Values from experiment

## Al (polycrystal, wire)
Experimental results
density: 2.71 g/cm³

## BN (cubic (cBN), 293 K)
Experimental results
density: 3.43 g/cm³

## Ag3AsO4 (298 K)
Experimental results
density: 6.657 g/cm³

## Cs3GdCl6
Experimental results
density: 3.56 g/cm³

## Ca3Si6O15(H2O)6 (okenite)
Experimental results
density: 2.33 g/cm³

## U (Cmcm, α, 935 K)
Experimental results
density: 18.369 g/cm³

## PbO (specific gravity; yellow lead oxide, sold as litharge)
Experimental results
density: 9.53 g/cm³

## BeS (cubic, 298 K)
Experimental results
density: 2.36 g/cm³

## C (Fd-3m, diamond, theoretical density from lattice)
Experimental results
density: 3.514 g/cm³

## EuCdGeS4 (orthorhombic, X-ray density from lattice parameters)
Experimental results
density: 4.59 g/cm³

## TiO2 (I41/amd, anatase, 298 K)
Experimental results
density: 3.849 g/cm³

## HgTe (F-43m, sphalerite type, X-ray density)
Experimental results
density: 8.161 g/cm³